Researchers measured YbFeZn9O12 (R-3m, (1,9)-type) and found that its unit cell is a = 3.296 Å, c = 87.79 Å.
Researchers measured NdRu3B2 (P6/mmm, hexagonal CeCo3B2 type) and found that its unit cell is a = 5.544 Å.